- AlN (film, 100 nm sputtered film on Si(100), through-thickness, 298 K): thermal conductivity (lab-measured) 1.7 W/(m K)
- Ni (673 K): thermal conductivity (lab-measured) 59 W/(m K)
- Nb (as received, RRR about 166, 4.2 K): thermal conductivity (lab-measured) 41 W/(m K)
- Tl2SnTe5 (I4/mcm, tetragonal, 298 K): thermal conductivity (lab-measured) 0.5 W/(m K)
- W (298 K): thermal conductivity (lab-measured) 168 W/(m K)
- Tl2SnTe5 (tetragonal, 298 K): thermal conductivity (lab-measured) 0.5 W/(m K)
- KNO3 (polycrystal, pressed at 8000 atm, 273 K): thermal conductivity (lab-measured) 2.1 W/(m K)
- Se (highest-purity specimen, along c, 100 K): thermal conductivity (lab-measured) 8 W/(m K)
- Se (along c, 400 K): thermal conductivity (lab-measured) 5.4 W/(m K)
- BN (F-43m, polycrystal, cubic (zincblende), polycrystalline compact, highest reported, 300 K): thermal conductivity (lab-measured) 700 W/(m K)
- MgAl2O4 (Fd-3m, ceramic, spinel, 1273 K): thermal conductivity (lab-measured) 5.8 W/(m K)
- MgO(Al2O3)3.5 (spinel, 308 K): thermal conductivity (lab-measured) 13.8 W/(m K)
- Ti (polycrystal, commercial purity, ASTM grade 1): thermal conductivity (lab-measured) 16.3 W/(m K)
- Ta: thermal conductivity (lab-measured) 57.55 W/(m K)
- GaP (F-43m, sphalerite, 300 K): thermal conductivity (lab-measured) 75.2 W/(m K)
- Ni (298 K): thermal conductivity (lab-measured) 90.1 W/(m K)
- Zn0.96Al0.02Ga0.02O (polycrystal, 1247 K): thermal conductivity (lab-measured) 5 W/(m K)
- Be (273 to 373 K): thermal conductivity (lab-measured) 159 W/(m K)
- Sn (298 K): thermal conductivity (lab-measured) 60.7 W/(m K)
- Si (from fitted correlation, 298 K): thermal conductivity (lab-measured) 152.24 W/(m K)
- Al (fcc): thermal conductivity (lab-measured) 225 W/(m K)
- Ga (along b, 273.2 K): thermal conductivity (lab-measured) 88 W/(m K)
- Ge (273 K): thermal conductivity (lab-measured) 62.8 W/(m K)
- C (graphite, in the basal plane): thermal conductivity (lab-measured) 1000 W/(m K)
- ZnO (along c, 200 K): thermal conductivity (lab-measured) 95 W/(m K)
- Al2O3: thermal conductivity (lab-measured) 29 W/(m K)
- Mg2SiO4 (forsterite, 293 K): thermal conductivity (lab-measured) 5.06 W/(m K)
- Ru (smoothed fit to data, 2000 K): thermal conductivity (lab-measured) 83.981 W/(m K)
- Fe (500 K): thermal conductivity (lab-measured) 60.5 W/(m K)
- Gd (293 K): thermal conductivity (lab-measured) 9 W/(m K)
- Bi2Te3 (polycrystal, total, bulk with microsized grains, approximate, 298 K): thermal conductivity (lab-measured) 1.5 W/(m K)
- LaF3 (78 K): thermal conductivity (lab-measured) 7.8 W/(m K)